Experimental results

Researchers measured Yb2Fe3O7 (P63/mmc, for Yb-O) and found that its bond length is 2.23 Å.
Researchers measured SnS2 (P-3m1, berndtite, CdI2 type, for Sn-S) and found that its bond length is 2.55 Å.
When Mg2SiO4 (forsterite, mean over SiO4 tetrahedron, for Si-O) is measured, the bond length is 1.636 Å.
When NaHF2 (symmetric hydrogen bond, for F-H) is measured, the bond length is 1.13 Å.
Researchers measured ZrBr3 (β-ZrCl3 type, for Zr-Br) and found that its bond length is 2.67 Å.
When UO2(NO3)2(H2O)6 (water 1, H2, for O-H) is measured, the bond length is 0.97 Å.
Researchers measured (UOS)4LuS (I4/mmm, for U-O) and found that its bond length is 2.3 Å.
When Na3ScSi2O7 (Pnma, average over ScO6 octahedron, for Sc-O) is measured, the bond length is 2.1 Å.
When Te(OH)6((NH4)3P3O9)2 (R-3, for Te-O) is measured, the bond length is 1.912 Å.
When Tl2Ba2Ca2Cu3O10 (I4/mmm, tetragonal Tl-2223, for Ca-O, 298 K) is measured, the bond length is 2.427 Å.
When SrO (Fm-3m, rock-salt, for Sr-O) is measured, the bond length is 2.59 Å.
When Fe2.08Si0.92O4 (Fd-3m, spinel, octahedral site, for Fe-O) is measured, the bond length is 2.136 Å.
When V8O15 (P-1, Magnéli phase, triclinic, V6-V8 sites, in chain, metallic phase, for V-V, 298 K) is measured, the bond length is 2.83 Å.
Researchers measured Ge (for Ge-Ge) and found that its bond length is 2.449 Å.
Researchers measured CuCrO4 (Cmcm, shorter of two distances, for Cr-O) and found that its bond length is 1.66 Å.
When FeP2 (loellingite, for P-P, 298 K) is measured, the bond length is 2.237 Å.
Researchers measured Co2Si2O6 (Pbca, orthopyroxene, mean of 6, M1 site, for Co-O) and found that its bond length is 2.103 Å.
Researchers measured Ba0.8Sr0.2TiO3 (for Ba-O) and found that its bond length is 2.807 Å.
When MgS (for Mg-S) is measured, the bond length is 2.6 Å.
Researchers measured Rb5Zr4F21 (average, ZrF8 irregular antiprism site, for Zr-F) and found that its bond length is 2.13 Å.
Researchers measured Mg28Ge10O48 (Pbam, Mg(2)-O(7), for Mg-O) and found that its bond length is 2.132 Å.
Researchers measured FeCr2O4 (Fd-3m, chromite, normal spinel, for Cr-O) and found that its bond length is 1.99 Å.
When Ce (Fm-3m, β, fcc, for Ce-Ce) is measured, the bond length is 3.62 Å.
When Si3N4 (α, for Si-N) is measured, the bond length is 1.738 Å.
Researchers measured Bi (for Bi-Bi) and found that its bond length is 3.095 Å.
When Cs2CuCl4 (Pnma, for Cu-Cl) is measured, the bond length is 2.21 Å.
When AsI3 (intramolecular, for As-I) is measured, the bond length is 2.591 Å.
When Na3BP2 (P21/c, for B-P) is measured, the bond length is 1.77 Å.
Researchers measured Bi (arsenic type, for Bi-Bi) and found that its bond length is 3.1 Å.
When CuS (P63/mmc, covellite, for Cu-S) is measured, the bond length is 2.191 Å.
When K3IO (for K-O) is measured, the bond length is 2.64 Å.
Researchers measured TbB4 (P4/mbm, UB4 type, B(2)-B(3), pair to octahedron, for B-B) and found that its bond length is 1.721 Å.